Values from experiment

[measured] UOSe (P4/nmm, PbFCl type): unit cell = a = 3.9 Å, c = 6.98 Å
[measured] Ba2Ti9O20 (triclinic): unit cell = a = 7.471 Å, b = 14.081 Å, c = 14.344 Å
[measured] DySnSe2 (orthorhombic): unit cell = a = 5.74 Å, b = 10.49 Å, c = 11.66 Å
[measured] U (orthorhombic, 293 K): unit cell = a = 2.858 Å, b = 5.877 Å, c = 4.945 Å
[measured] TiO2 (I41/amd, anatase, non-standard face-centred cell, a is sqrt2 times the conventional): unit cell = a = 5.36 Å
[measured] CsCl0.9Br0.1 (Fm-3m, Fm3m (rock-salt), 833 K): unit cell = a = 7.032 Å
[measured] (LaS)1.13TaS2 (misfit layer, common to both subcells): unit cell = a = 5.77 Å
[measured] MgSiO3 (clinoenstatite, 298 K): unit cell = a = 9.62 Å, b = 8.825 Å, c = 5.188 Å
[measured] YB4 (tetragonal MB4 type): unit cell = a = 7.111 Å, c = 4.017 Å
[measured] ZnSb2O4 (P42/mbc, powder, 300 K): unit cell = a = 8.501 Å, c = 5.921 Å
[measured] Cu2CdSnS4 (I-42m, stannite, 300 K): unit cell = a = 5.586 Å, c = 10.834 Å
[measured] In2CdO4 (tetragonal): unit cell = a = 6.129 Å, c = 9.895 Å
[measured] CoAs2 (arsenopyrite, 298 K): unit cell = a = 5.911 Å
[measured] LaSb (rock-salt): unit cell = a = 6.488 Å
[measured] Mo2C (fcc, 30-35 at.% C, made from Mo with CO and H2): unit cell = a = 4.14 Å
[measured] CoMnSn (P63/mmc, powder, Ni2In type, 295 K): unit cell = a = 4.258 Å, c = 5.36 Å
[measured] Nb0.25V0.1Ti0.65 (Im-3m, β (bcc)): unit cell = a = 3.25 Å
[measured] SiC (10H1 (cccch stacking)): unit cell = a = 3.079 Å, c = 25.083 Å
[measured] Cu7.46GeSe5.46I0.54 (cubic): unit cell = a = 10.376 Å
[measured] Ce0.198Th0.802 (299 K): unit cell = a = 5.08 Å
[measured] Fe2Al4Si5O18 (P6/mcc, Fe-indialite (beryl type), 298 K): unit cell = a = 9.86 Å, c = 9.28 Å
[measured] Pb0.76Hg0.24 (Fm-3m, A1, solid solution limit): unit cell = a = 4.864 Å
[measured] Ni(OH)2 (powder, β, commercial battery powder, possibly lightly doped, 298 K): unit cell = c = 4.607 Å
[measured] In0.3Cu0.7Ba2LaCu2O6.79 (P4/mmm, powder): unit cell = a = 3.91 Å, c = 11.81 Å